Measured properties

Experiments find that Au0.504Ag0.496 (approximate value, 273 K) has a thermal conductivity of 61 W/(m K).

Experiment gives Al2O3 (ceramic, 99.6% alumina) a thermal conductivity of 37 W/(m K).

Experiment gives NaCl (100 K) a thermal conductivity of 24 W/(m K).

Experiment gives Pt0.442Rh0.558 (1200 K) a thermal conductivity of 73 W/(m K).

Experiment gives MgO (600 K) a thermal conductivity of 20 W/(m K).

Experiment gives Xe (solid, 20 K) a thermal conductivity of 2 W/(m K).

Experiment gives Al (293 K) a thermal conductivity of 216 W/(m K).

Experiments find that Sm (polycrystal, 150 K) has a thermal conductivity of 9.2 W/(m K).

Experiment gives Fe (373 K) a thermal conductivity of 68 W/(m K).

Experiment gives Ag (99.9% pure, 223 K) a thermal conductivity of 419 W/(m K).

Experiment gives Si (298 K) a thermal conductivity of 126 W/(m K).

Experiments find that C (polycrystal, diamond, 373 K) has a thermal conductivity of 1300 W/(m K).

Experiments find that TiCoSb (half-Heusler, lattice part, electronic part subtracted by Wiedemann-Franz law, 300 K) has a thermal conductivity of 8.1 W/(m K).

Experiment gives NaCl (recommended from compiled experimental data, 348 K) a thermal conductivity of 5.4 W/(m K).

Experiment gives Zr0.5Hf0.5NiSn (300 K) a thermal conductivity of 4.4 W/(m K).

Experiments find that U (α, 366 K) has a thermal conductivity of 27 W/(m K).